Experiments find that SiO2 (quartz, 298 K) has a standard entropy of 41.4 J/(mol K).
Experiments find that CuSO4 (298.15 K) has a standard entropy of 109.05 J/(mol K).
Experiments find that Ta (298.15 K) has a standard entropy of 41.48 J/(mol K).
Experiment gives C (thermodynamically stable form, 298.15 K) a standard entropy of 5.74 J/(mol K).
Experiments find that MgCl2 (298 K) has a standard entropy of 89.66 J/(mol K).
Experiments find that Cd(OH)2 has a standard entropy of 93 J/(mol K).
Experiments find that Ba (α, cubic) has a standard entropy of 61 J/(mol K).
Experiments find that CaAl2O4 (298 K) has a standard entropy of 114 J/(mol K).